Reported measurements

Experiment gives Fe0.452Ni0.548 (composition converted from nominal wt% Ni) a resistivity of 45 μΩ cm.
Experiment gives Au (1200 K) a resistivity of 11.49 μΩ cm.
Experiment gives Ag (DC conductivity) a resistivity of 1.52 μΩ cm.
Experiment gives Cr (film, lowest reported thin-film value, 295 K) a resistivity of 15.3 μΩ cm.
Experiments find that Cu (bulk value, 293 K) has a resistivity of 1.678 μΩ cm.
Experiment gives Mo (film, approximate, typical thin film) a resistivity of 8 μΩ cm.
Experiments find that Pu (Fddd, γ, 505 K) has a resistivity of 107.8 μΩ cm.
Experiments find that TiN (cubic (A1)) has a resistivity of 11.1 μΩ cm.
Experiment gives Mo (78.2 K) a resistivity of 0.454 μΩ cm.
Experiments find that Cu (annealed standard, 293 K) has a resistivity of 1.724 μΩ cm.
Experiments find that Ru (near 273 K (temperature printed as 237 K)) has a resistivity of 7.16 μΩ cm.
Experiments find that Pb (150 K) has a resistivity of 9.9 μΩ cm.
Experiment gives Cr4B (orthorhombic) a resistivity of 176 μΩ cm.
Experiments find that Ag has a resistivity of 1.591 μΩ cm.
Experiments find that Zn (273 K) has a resistivity of 5.46 μΩ cm.
Experiment gives Cs2Pt(CN)4Cl0.3 (conductivity along Pt chain) a resistivity of 5000 μΩ cm.